Reported measurements

Researchers measured Sn2P2S6 (ferroelectric, monoclinic Pn, Pn cell setting, 298 K) and found that its monoclinic angle β is 91.15 °.

Researchers measured Cr2V4O13 (powder, monoclinic) and found that its monoclinic angle β is 109.64 °.

When ZrS3 (ZrSe3 type, 298 K) is measured, the monoclinic angle β is 97.15 °.

When CoSeO3(H2O)2 (cobaltomenite) is measured, the monoclinic angle β is 98.87 °.

Researchers measured BaIrO3 (powder, 6H) and found that its monoclinic angle β is 91.319 °.

When Na1.84Ca0.20Fe1Mg2.38Al1.66Ti0.06Si7.92O22(OH)2 (glaucophane) is measured, the monoclinic angle β is 103.67 °.

Researchers measured EuCl2(H2O)2 and found that its monoclinic angle β is 105.37 °.

When La0.93Eu0.05Tb0.02(BO2)3 (powder, α, monoclinic) is measured, the monoclinic angle β is 93.531 °.

Researchers measured K2ZrSi2O7 (khibinskite) and found that its monoclinic angle β is 116.5 °.

When Ca4Al2O6Cl2(H2O)10 (α, AFm, monoclinic) is measured, the monoclinic angle β is 110.2 °.

When K0.66Sn4.82Bi11.18Se22 is measured, the monoclinic angle β is 99.249 °.

When LiK(PO3)2 (β) is measured, the monoclinic angle β is 107.96 °.

When Na0.1K8.57Ba0.04(H2O)19.56Si26.83Al9.31O72 (heulandite (HEU)) is measured, the monoclinic angle β is 115.93 °.

Researchers measured LiCr0.05Mn0.95O2 (powder, monoclinic) and found that its monoclinic angle β is 115.98 °.

Researchers measured AlWO4 and found that its monoclinic angle β is 92.29 °.

When Pb0.5Th0.5VO4 (huttonite) is measured, the monoclinic angle β is 105 °.

When (NH4)GaPO4(OH) (monoclinic) is measured, the monoclinic angle β is 98.05 °.

Researchers measured Cu3GdS3 (monoclinic) and found that its monoclinic angle β is 98 °.

Researchers measured Sr2Al(AsO4)2(OH) (grandaite) and found that its monoclinic angle β is 112.55 °.

When CdTm4S7 (monoclinic) is measured, the monoclinic angle β is 105.54 °.

Researchers measured Na0.6CoO2 (monoclinic distorted P3 type) and found that its monoclinic angle β is 106.07 °.

When K2Au2GeS4 (monoclinic) is measured, the monoclinic angle β is 114.33 °.

Researchers measured Cs(SeCN)3 and found that its monoclinic angle β is 98.84 °.

Researchers measured Pr2(OH)4SO4(H2O)2 (powder) and found that its monoclinic angle β is 90.391 °.

When Ba3Ce2(CO3)5F2 (cebaite-(Ce)) is measured, the monoclinic angle β is 94.613 °.

Researchers measured DyOOH (monoclinic) and found that its monoclinic angle β is 109 °.

When CaZn(HPO3)2(H2O)2 is measured, the monoclinic angle β is 97.3 °.

Researchers measured Pr7O6(BO3)(PO4)2 (monoclinic) and found that its monoclinic angle β is 97.25 °.

Researchers measured IrB1.35 (monoclinic) and found that its monoclinic angle β is 91.07 °.

Researchers measured K6Ti2O7 and found that its monoclinic angle β is 123.46 °.

When K0.5Na0.5NbO3 (monoclinic perovskite, approximate, simple perovskite cell, 298 K) is measured, the monoclinic angle β is 90.3 °.

Researchers measured Na4Ge2Se6(H2O)16 (monoclinic) and found that its monoclinic angle β is 92.9 °.